Laboratory data

composition & method & hole mobility [cm²/(V s)] \\
\hline
AgSbTe2 & experiment & 75 \\
SiC (P63mc, 1e+16 carriers per cm³, 4H, p-type, acceptor doping 1e16 cm-3, 300 K) & experiment & 115 \\